compound & method & ordered moment [μB] \\
\hline
CuF2(H2O)2 (for Cu) & experiment & 0.8 \\
FePd3 (Fm-3m, disordered fcc, atomically disordered, for Pd) & experiment & 0.34 \\